Experimental results

In the laboratory, InSb (0 K) shows a band gap of 0.24 eV.
According to lab measurements, AlAs (zincblende, indirect, 0 K) has a band gap of 2.23 eV.
In the laboratory, LuRhO3 (perovskite, approximate) shows a band gap of 2.2 eV.
In the laboratory, Ag2Ga2SiS6 (α, tetragonal) shows a band gap of 2.35 eV.
According to lab measurements, In2Se3 (indirect) has a band gap of 1.29 eV.
According to lab measurements, Cu3BiS3 (approximate value) has a band gap of 1.4 eV.
In the laboratory, Al2O3 (R-3c, α, corundum) shows a band gap of 8.7 eV.
According to lab measurements, PdO (approximate, p-type) has a band gap of 0.8 eV.
In the laboratory, GaN (P63mc, wurtzite, direct, 4 K) shows a band gap of 3.47 eV.
In the laboratory, SiC (F-43m, 3C, zincblende, 298 K) shows a band gap of 2.4 eV.
In the laboratory, GaSb (F-43m, zincblende, 300 K) shows a band gap of 0.69 eV.
According to lab measurements, CdTm2S4 (Fd-3m, spinel) has a band gap of 2.4 eV.